Reported measurements

[experimental] Si (p-type, thin Pd2Si film, detector array, with Pd2Si): Schottky barrier for holes = 0.337 eV
[experimental] Si (p-type, with Pb): Schottky barrier for holes = 0.54 eV
[experimental] GaAs (vacuum-cleaved surface, with Au, 77 K): Schottky barrier for holes = 0.46 eV
[experimental] Si ((111) face, (7x7)i interface, laterally homogeneous, with Cs): Schottky barrier for holes = 0.63 eV